Measured properties

Pb0.94Mn0.06Se (4.8e+20 carriers per cm³, conductivity mass, p-type, approximate, 77 K) by measurement -> hole mass 0.44 m_e
GaAs (light holes, 300 K) by measurement -> hole mass 0.087 m_e
InP (300 K) by measurement -> hole mass 0.6 m_e
InSb (along [100], 20 K) by measurement -> hole mass 0.32 m_e
PbTe (transverse, 0 K) by measurement -> hole mass 0.022 m_e
Ga0.47In0.53Sb (polycrystal, 300 K) by measurement -> hole mass 0.25 m_e
Pb0.8Sn0.2Te (Fm-3m, NaCl type, transverse, 4.2 K) by measurement -> hole mass 0.012 m_e
GaP (lightly doped, 300 K) by measurement -> hole mass 0.5 m_e
GaAs (light holes, 298 K) by measurement -> hole mass 0.074 m_e
AgBr (longitudinal, 4.2 K) by measurement -> hole mass 1.79 m_e
PbTe (band curvature mass, one valley, transverse, 298 K) by measurement -> hole mass 0.02 m_e
PbTe (Fm-3m, rock-salt, band edge, L point, transverse) by measurement -> hole mass 0.022 m_e
TlBr (Pm-3m, CsCl structure, polaron mass, X point, along parallel) by measurement -> hole mass 0.55 m_e
InP (lightly doped, 300 K) by measurement -> hole mass 0.69 m_e
Mg2Si (Fm-3m) by measurement -> hole mass 2 m_e
GaAs (F-43m, zincblende, along [111], heavy holes) by measurement -> hole mass 0.75 m_e
SiC (hexagonal) by measurement -> hole mass 1 m_e
CoSb3 (p-type, approximate, from transport) by measurement -> hole mass 0.16 m_e
GaAs (along [100], heavy holes) by measurement -> hole mass 0.45 m_e
PbSe (band curvature mass, multivalley, longitudinal, 298 K) by measurement -> hole mass 0.095 m_e
PbTe (band curvature mass of one valley, longitudinal, 298 K) by measurement -> hole mass 0.27 m_e
Bi2Te3 (band curvature mass, longitudinal) by measurement -> hole mass 0.207 m_e
ZnSe (along <100>, heavy holes, 4.2 K) by measurement -> hole mass 0.78 m_e
GaAs (F-43m, zincblende, split-off) by measurement -> hole mass 0.14 m_e
As2Te3 by measurement -> hole mass 0.5 m_e
Si (band curvature, heavy holes, 298 K) by measurement -> hole mass 0.52 m_e
CdS (300 K) by measurement -> hole mass 0.8 m_e
Ge (weighted average) by measurement -> hole mass 0.37 m_e
GaAs (low temperature, heavy holes) by measurement -> hole mass 0.51 m_e
GaP (along [100], light holes, 300 K) by measurement -> hole mass 0.17 m_e
ZnS (along c) by measurement -> hole mass 1.4 m_e
Si (density-of-states, combined from heavy and light hole masses) by measurement -> hole mass 0.58 m_e